composition & method & Seebeck coefficient [μV/K] \\
\hline
Li0.1Mn0.9Se (Fm-3m, ceramic, 2.6e+21 carriers per cm³, NaCl type, p-type, sintered, 300 K) & experiment & 20 \\